Laboratory data

compound	microindentation hardness (lab-measured) [GPa]
TiN (cubic, 298 K)	17
Al8Mg5 (Fd-3m, 293 K)	2.8
MoB2	12.8
Fe2B (film, Hμ30 load, boronized diffusion layer on C45 steel)	15.6
TiSi	10.39
TaSi2 (load 0.5 N, 293 K)	14.07
Mo3B2 (tetragonal)	23
Si3N4 (ceramic, 298 K)	17.5